Li3Sb (hexagonal) is a semiconductor. Its bandgap is 1.0 eV. Li2CdGeS4 exhibits a bandgap of about 3.15 eV.